Reported measurements

## Cu
Lab-measured results
cohesive energy: 76 kcal/mol

## Au (sublimation enthalpy at 298 K, 298 K)
Lab-measured results
cohesive energy: 90.5 kcal/mol

## Pt (heat of atomization, 300 K)
Lab-measured results
cohesive energy: 135.2 kcal/mol

## Ca (sublimation enthalpy at 298 K, 298 K)
Lab-measured results
cohesive energy: 45.09 kcal/mol

## Te (hexagonal, heat of sublimation)
Lab-measured results
cohesive energy: 46.6 kcal/mol

## MgO
Lab-measured results
cohesive energy: 222 kcal/mol

## W (298 K)
Lab-measured results
cohesive energy: 205.5 kcal/mol

## Rh (enthalpy of formation of gaseous atoms at 298 K, 298 K)
Lab-measured results
cohesive energy: 133 kcal/mol

## Sm (heat of sublimation at 25 C, 298 K)
Lab-measured results
cohesive energy: 49.3 kcal/mol

## Al (atomisation enthalpy at 298 K, 298 K)
Lab-measured results
cohesive energy: 77.5 kcal/mol

## S (enthalpy of formation of gaseous atoms at 298 K, 298 K)
Lab-measured results
cohesive energy: 66.6 kcal/mol

## Cs (latent heat of vaporization)
Lab-measured results
cohesive energy: 18.7 kcal/mol

## Fe (Im-3m, bcc, latent heat of sublimation)
Lab-measured results
cohesive energy: 99 kcal/mol

## AlBr3 (298 K)
Lab-measured results
cohesive energy: 262 kcal/mol

## Tl (enthalpy of formation of gaseous atoms, 298 K)
Lab-measured results
cohesive energy: 43 kcal/mol

## Nd (heat of atomization at 298 K, 298 K)
Lab-measured results
cohesive energy: 77 kcal/mol

## Pb (sublimation enthalpy at 298 K, 298 K)
Lab-measured results
cohesive energy: 46.9 kcal/mol

## Th (atomization enthalpy at 298 K, 298 K)
Lab-measured results
cohesive energy: 136.6 kcal/mol

## Er (sublimation enthalpy at 25 C, 298 K)
Lab-measured results
cohesive energy: 75.8 kcal/mol

## Mg (standard enthalpy of atomisation)
Lab-measured results
cohesive energy: 35.3 kcal/mol

## Na2S (Fm-3m, antifluorite)
Lab-measured results
cohesive energy: 207.4 kcal/mol

## Sc (enthalpy of sublimation)
Lab-measured results
cohesive energy: 89.5 kcal/mol

## Te (enthalpy of atomisation at 298 K, 298 K)
Lab-measured results
cohesive energy: 47 kcal/mol

## Si (heat of formation of monatomic gas)
Lab-measured results
cohesive energy: 105 kcal/mol

## P (triclinic red, atomization enthalpy at 298 K, 298 K)
Lab-measured results
cohesive energy: 79.4 kcal/mol

## Cu (Fm-3m, ccp, enthalpy of atomization, 298 K)
Lab-measured results
cohesive energy: 81.1 kcal/mol

## CuBr
Lab-measured results
cohesive energy: 133 kcal/mol

## Tb (P63/mmc, hcp, heat of sublimation at 25 C, 298 K)
Lab-measured results
cohesive energy: 93.374 kcal/mol

## Ir (Fm-3m, fcc, enthalpy of sublimation at 298 K, 298 K)
Lab-measured results
cohesive energy: 160 kcal/mol

## Po
Lab-measured results
cohesive energy: 35 kcal/mol

## Xe (Fm-3m, fcc, extrapolated to 0 K, 0 K)
Lab-measured results
cohesive energy: 3.83 kcal/mol

## Tm (heat of sublimation at 25 C, 298 K)
Lab-measured results
cohesive energy: 55.787 kcal/mol